NaCl (rocksalt, adiabatic) by measurement -> elastic constant C12 12.85 GPa
Ge (Fd-3m, diamond structure) by measurement -> elastic constant C12 48.8 GPa
Ne (fcc, 6 K) by measurement -> elastic constant C12 0.9 GPa
CuCl (cubic, 298 K) by measurement -> elastic constant C12 36.3 GPa
Li (Im-3m, bcc, adiabatic, 78 K) by measurement -> elastic constant C12 12.5 GPa
Ni (Fm-3m, fcc, 298 K) by measurement -> elastic constant C12 154.9 GPa
V (Im-3m, bcc) by measurement -> elastic constant C12 119 GPa
Si (Fd-3m, diamond, 298 K) by measurement -> elastic constant C12 64.4 GPa
PbS (Fm-3m, galena, 298 K) by measurement -> elastic constant C12 38 GPa
Ag (293 K) by measurement -> elastic constant C12 93.5 GPa
Fe3O4 (Fd-3m, spinel, 298 K) by measurement -> elastic constant C12 106 GPa
SiC (α) by measurement -> elastic constant C12 95 GPa